Experimental results

- InP (cubic): electronic permittivity (experimental) 9.52
- KAlSi3O8 (orthoclase, var. adularia, at optical frequencies, along a): electronic permittivity (experimental) 2.3
- Pb0.94Mn0.06Se (Fm-3m, NaCl type, extrapolated from reflectance): electronic permittivity (experimental) 19
- ZnO (P63mc, film, wurtzite, along c): electronic permittivity (experimental) 3.78
- BaSnO3 (Pm-3m, cubic perovskite, flux-grown, 298 K): electronic permittivity (experimental) 3.3
- LiBr (low temperature): electronic permittivity (experimental) 3.22
- Pb0.12Sn0.88Te (7.5e+20 carriers per cm³, p-type, 300 K): electronic permittivity (experimental) 37.1
- HgS (α-HgS, in the basal plane): electronic permittivity (experimental) 6.3
- RbBr (low temperature): electronic permittivity (experimental) 2.36
- KF (square of refractive index, labelled sodium D line): electronic permittivity (experimental) 1.86
- LiBr (Fm-3m, NaCl type): electronic permittivity (experimental) 3.2
- Ga2O3 (β, along b, 298 K): electronic permittivity (experimental) 3.7